Reported measurements

composition, source, unit cell
"ZrC0.77 (fcc, arc-melted, 9.2 wt% C, <0.1 wt% O)", lab-measured, a = 4.701 Å
"K2Mo6Se6 (P63/m, Tl2Mo6Se6 type)", lab-measured, "a = 9.049 Å, c = 4.493 Å"
"Li2O (Fm-3m, fluorite)", lab-measured, a = 4.61 Å
"CsI (Pm-3m, CsCl type)", lab-measured, a = 4.571 Å
CuBGeS4 (tetragonal), lab-measured, "a = 5.343 Å, c = 5.217 Å"
CrB (orthorhombic), lab-measured, b = 7.81 Å
SrGe2O3S2 (monoclinic), lab-measured, "a = 7.378 Å, b = 9.156 Å, c = 8.765 Å"
"Nb2C (β, hexagonal)", lab-measured, c = 4.974 Å
"Na2Ca(CO3)2 (P63/mmc, zemkorite)", lab-measured, "a = 10.06 Å, c = 12.72 Å"
"Ca (Im-3m, bcc (A2), high-temperature phase, above 720 K)", lab-measured, a = 4.48 Å
HIO3, lab-measured, "a = 5.888 Å, b = 7.733 Å, c = 5.538 Å"
"Zr2Rh (I4/mcm, CuAl2 type, quenched from 1000 C)", lab-measured, "a = 6.493 Å, c = 5.604 Å"
K0.33H0.33V0.33W0.67O3 (hexagonal WO3 type), lab-measured, "a = 7.25 Å, c = 3.87 Å"
"Nb0.9V0.1 (arc-melted, annealed)", lab-measured, a = 3.3 Å
"Ta2C (α, hexagonal)", lab-measured, a = 3.091 Å
"Ba3OsTi2O9 (P63/mmc, hexagonal BaTiO3 type)", lab-measured, "a = 5.76 Å, c = 14.3 Å"